Reported measurements

compound	unit cell (experimental)
AgGaGe4S10 (orthorhombic)	a = 11.854 Å, b = 22.666 Å, c = 6.877 Å
Fe2TiO5 (pseudobrookite, 298 K)	a = 9.767 Å, b = 9.947 Å, c = 3.717 Å